{"formula": "UO3 (δ, cubic, 298 K)", "source": "measured", "formation enthalpy [kcal/mol]": -292}
{"formula": "SbI3 (R-3, BiI3 type, 298 K)", "source": "measured", "formation enthalpy [kcal/mol]": -23}